| formula | Pockels coefficient [pm/V], experimental |
|---|---|
| BaB2O4 (β, r_yyy) | 2.1 |
| KNbO3 (at 633 nm, orthorhombic mm2, r42, unclamped) | 380 |
| LiNbO3 (trigonal, effective coefficient r_c) | 19 |
| LiTaO3 (trigonal (3m), r51, high frequency) | 20 |
| ZnTe (at 633 nm, r41, high frequency (radio frequency or higher)) | 4.3 |
| Ba0.25Sr0.75Nb2O6 (at 632.8 nm, effective (ne/no)^3 r33 - r13, at 1 MHz) | 640 |
| CdTe (at 23350 nm, r41, unclamped, magnitude only) | 5.5 |
| CuCl (at 3390 nm, zincblende, r41, clamped) | 2.2 |